Measured properties

LiBr | lab-measured | Schottky defect formation energy 1.8 eV